{"formula": "Pd3Si", "source": "lab-measured", "formation enthalpy [kJ/mol]": -252}
{"formula": "Zn(NO3)2(H2O)2", "source": "lab-measured", "formation enthalpy [kJ/mol]": -1110}
{"formula": "Bi2O3", "source": "lab-measured", "formation enthalpy [kJ/mol]": -584}
{"formula": "Fe3O4 (magnetite, 298 K)", "source": "lab-measured", "formation enthalpy [kJ/mol]": -1120}
{"formula": "YbCl3(H2O)6 (298 K)", "source": "lab-measured", "formation enthalpy [kJ/mol]": -2850}
{"formula": "Th3Si5 (298 K)", "source": "lab-measured", "formation enthalpy [kJ/mol]": -478}
{"formula": "ZnI2 (ZnCl2 type)", "source": "lab-measured", "formation enthalpy [kJ/mol]": -208}
{"formula": "SrZrO3 (298 K)", "source": "lab-measured", "formation enthalpy [kJ/mol]": -1770}
{"formula": "TiCl3 (R-3, α, BiI3 type)", "source": "lab-measured", "formation enthalpy [kJ/mol]": -691}
{"formula": "NH4N(NO2)2 (solid)", "source": "lab-measured", "formation enthalpy [kJ/mol]": -150}
{"formula": "SnO (298 K)", "source": "lab-measured", "formation enthalpy [kJ/mol]": -283}
{"formula": "Al2O3 (298 K)", "source": "lab-measured", "formation enthalpy [kJ/mol]": -1680}